Measured properties

| composition | melting point [°C], experimental |
|---|---|
| SiF4 (triple point at 1320 Torr) | -90 |
| XeF4 (monoclinic) | 117 |
| Bi2Sr2CuO6 (monoclinic, C2/m or Cm (non-superconducting B phase)) | 904 |
| PSFCl2 | -96 |
| HNO3(H2O)1 (solid) | -38 |
| PtF6 | 58 |
| Li2BeF4 | 459 |
| Mo3Si (Pm-3n, A15, incongruent) | 2020 |
| ClF2BF4 | 30 |
| Al2O3 (R-3c, ceramic, α, corundum, approximate, technical ceramic) | 2040 |
| FeTi (Pm-3m, CsCl type) | 1320 |
| Ti | 1670 |
| DyCl2 | 721 |
| W2B5 (W2B5 type, approximate) | 2300 |
| S (monoclinic) | 120 |
| BeAl2O4 (Pnma, chrysoberyl, Cr-doped) | 1870 |
| GaSm (incongruent) | 1100 |
| FeO (Fm-3m, NaCl type) | 1420 |
| WCl5 (NbCl5 type) | 244 |
| Na2CO3(H2O)10 | 33 |
| As2S3 | 325 |
| Gd2Ge3Se9 (incongruent) | 700 |
| BiI (incongruent) | 281 |
| Ag10Ge3S11 (incongruent) | 742 |